Values from experiment

composition, source, Néel temperature [K]
YMn2O5 (onset of incommensurate order), measured, 45
"Pr1.2Ba1.8Cu3O7 (Pr sublattice ordering, approximate, nominal oxygen content, for Pr)", measured, 15.5
Na2NiAlF7, measured, 18
PbFe0.5Ta0.5O3 (perovskite), measured, 180
"Dy (bulk, 99.95% pure)", measured, 180.5
GdAl, measured, 42
EuFe0.8Co0.2O3, measured, 524
K3Fe(CN)6 (3-d ordering of chain compound), measured, 0.129